Measured properties

| composition | magnetic order, measured |
|---|---|
| MnPt (P4/mmm, CuAuI type, atomically ordered) | antiferromagnetic |